Reported measurements

[measured] NpPd2Ge2 (I4/mmm, powder, ThCr2Si2 type, e2qQ/2, paramagnetic state, for Np, 80 K): quadrupole splitting = 1.8 mm/s
[measured] FeCl2(H2O)2 (for Fe, 298 K): quadrupole splitting = 2.5 mm/s
[measured] Sm3Fe24.0Cr5.0 (Fe site group 3 of 5, for Fe, 4.2 K): quadrupole splitting = 0.06 mm/s
[measured] FeSb2 (löllingite, octahedral Fe2+, for Fe, 298 K): quadrupole splitting = 1.3 mm/s
[measured] Fe2I2(NO)4 (for Fe, 80 K): quadrupole splitting = 1.7 mm/s
[measured] EuBa2Fe0.03Cu2.97O7 (powder, doublet A, gamma ray perpendicular to aligned c axis, for Fe, 77 K): quadrupole splitting = 2 mm/s
[measured] FeAs2 (compound phase formed in As-doped Ge:Fe, for Fe, 298 K): quadrupole splitting = 1.6 mm/s
[measured] BaFe10Mn2O19 (powder, hexaferrite, 12k site, component 2, magnetic sextet, for Fe, 300 K): quadrupole splitting = 0.39 mm/s
[measured] FeZn10 (P63mc, δ, site B, approximate, for Fe, 298 K): quadrupole splitting = 0.22 mm/s
[measured] Fe2O3 (β, one of two Fe sites, lower isomer shift, for Fe, 295 K): quadrupole splitting = 0.72 mm/s
[measured] Be3Al2Si6O18 (P6/mcc, powder, beryl (emerald), dilute Fe2+ impurity at Be site, natural Goiás emerald, for Fe, 298 K): quadrupole splitting = 1.7 mm/s
[measured] CuFe2S3 (cubanite, for Fe, 80 K): quadrupole splitting = 1 mm/s
[measured] RbFeF4 (extrapolated to 0 K, for Fe, 0 K): quadrupole splitting = 1.7 mm/s
[measured] FeCl3(NH4Cl)2(H2O) (for Fe, 298 K): quadrupole splitting = 0.3 mm/s
[measured] Fe2O3 (R-3c, powder, hematite, quadrupole shift 2ε of magnetic sextet, positive sign, below Morin transition, for Fe, 77 K): quadrupole splitting = 0.38 mm/s
[measured] Mg0.676Fe0.521Al1.773Ti0.018O4 (Fd-3m, spinel, Fe3+, larger-area doublet, for Fe, 220 K): quadrupole splitting = 0.9 mm/s
[measured] FeO(OH) (powder, akaganeite (β), doublet D1, Cl-containing, undoped, sample Aka-0.10, for Fe, 298 K): quadrupole splitting = 0.54 mm/s
[measured] Zn0.5Cu0.5Fe2O4 (for Fe): quadrupole splitting = 0.79 mm/s
[measured] Fe2O3 (Ia-3, powder, β, bixbyite, for Fe, 298 K): quadrupole splitting = 0.72 mm/s
[measured] SnO (tetragonal, black, for Sn, 300 K): quadrupole splitting = 1.4 mm/s